YPt₂B₂C
Band gap: 0 eV

Ru₇B₃
Band gap: 0 eV